Researchers measured Si (thick diode, with Cr) and found that its Schottky barrier for holes is 0.5 eV. When Si ((001) face, polycrystalline silicide, laterally homogeneous, with PtSi) is measured, the Schottky barrier for holes is 0.23 eV. Researchers measured SiC (P63mc, 6H, p-type, annealed at 500-900 C, with CoSi2) and found that its Schottky barrier for holes is 1.9 eV. Researchers measured BaHf0.5Ti0.5O3 (Pm-3m, film, cubic perovskite, insulator, valence band maximum below TiN Fermi level, with TiN) and found that its Schottky barrier for holes is 3.3 eV. When SiC (F-43m, 3C, p-type, with Au, 300 K) is measured, the Schottky barrier for holes is 1.11 eV. Researchers measured GaN (chemically cleaned, air-exposed surface, with Pt) and found that its Schottky barrier for holes is 1.4 eV. Researchers measured Si (p-type, with Pd) and found that its Schottky barrier for holes is 0.38 eV. Researchers measured SiC (P63mc, 4H, p-type, before anneal, with Au) and found that its Schottky barrier for holes is 1.35 eV. When InAs (interface Fermi level relative to valence-band maximum, with Au) is measured, the Schottky barrier for holes is 0.47 eV. When GaAs ((100) face, p-type, with Al) is measured, the Schottky barrier for holes is 0.61 eV. Researchers measured InP (p-type, approximate, with Ag) and found that its Schottky barrier for holes is 0.75 eV. Researchers measured SiC (P63mc, (0001) face, 6H, p-type, interface formed at 400 C, with Cu) and found that its Schottky barrier for holes is 1.6 eV. Researchers measured Si (with Au, 300 K) and found that its Schottky barrier for holes is 0.34 eV. Researchers measured Si ((100) face, epitaxial, 8-fold and 7-fold 2x1 interface, with CoSi2) and found that its Schottky barrier for holes is 0.41 eV. When C (Fd-3m, (001) face, diamond, hydrogen-terminated surface, with Ta) is measured, the Schottky barrier for holes is 0.8 eV. When SiC (P63mc, 1.2e+16 carriers per cm³, 4H, p-type, with Au, 300 K) is measured, the Schottky barrier for holes is 1.49 eV. When In0.53Ga0.47As (p-type, air-exposed surface) is measured, the Schottky barrier for holes is 0.55 eV. Researchers measured GaSb (interface Fermi level relative to valence band maximum, with Au) and found that its Schottky barrier for holes is 0.07 eV. When CuGaSe2 (effective, ideality factor 3.0, with Cu) is measured, the Schottky barrier for holes is 0.6 eV. Researchers measured CuInSe2 (effective, ideality factor 1.04, with Ni) and found that its Schottky barrier for holes is 0.55 eV. When Si (p-type Si, with TiSi2) is measured, the Schottky barrier for holes is 0.49 eV. Researchers measured GaAs ((110) face, in situ cleaved, p-type, with Al) and found that its Schottky barrier for holes is 0.62 eV. When CuInSe2 (p-type, with Al) is measured, the Schottky barrier for holes is 0.4 eV. Researchers measured Si ((100) face, p-type, H-terminated surface, annealed at 580 C, interface silicided, with Hf) and found that its Schottky barrier for holes is 0.51 eV.